composition & method & Knoop hardness [kgf/mm²] \\
\hline
TaB2 (hexagonal, HK 0.1) & experiment & 2615 \\
Cd (polycrystal, 25 g load) & experiment & 21 \\
SiB4 (100 g load) & experiment & 2100 \\
PbCl2 & experiment & 31 \\
MnSe ((001) face, along [100]) & experiment & 65 \\
B4C (2 kg load) & experiment & 2069 \\
SiC (black SiC abrasive grit, 200 g load) & experiment & 2679 \\
Ta8ZrC9 (100 g load, 298 K) & experiment & 1210 \\
HfC & experiment & 2300 \\
CaSO4(H2O)2 (gypsum, 25 g load) & experiment & 32 \\
KBr (along <110>) & experiment & 5.9 \\
Hg0.25Cd0.75Te (F-43m, zincblende) & experiment & 80 \\
MnTe ((0001) face) & experiment & 115 \\
B (crystallized from melt) & experiment & 2390 \\
Sn (polycrystal, 100 g load) & experiment & 7.1 \\
BaF2 & experiment & 82 \\
KBr (200 g load, along <110>) & experiment & 5.9 \\
SiC (ceramic, sintered, 1 kg load, 298 K) & experiment & 2579 \\
C (Fd-3m, diamond, natural) & experiment & 8000 \\
Al2O3 (R-3c, α, HK 0.1, approximate) & experiment & 2000 \\
NaNO3 (200 g load) & experiment & 19.2 \\
ThO2 (100 g load) & experiment & 945 \\
SiO2 (quartz, 500 g load, perpendicular to z- and x-cut faces) & experiment & 741 \\
CaSO4(H2O)2 (gypsum, 100 g load) & experiment & 32 \\